compound, source, diffusion prefactor D0 [cm²/s]
"Ni (fcc, for T, 670 to 1270 K)", experimental, 0.0043
"Ta (bcc, dilute limit, for D)", experimental, 0.00038